Researchers measured Y2SiO5 (C2/c, monoclinic, mean, 7-coordinate Y(I) site, for Y-O) and found that its bond length is 2.3 Å.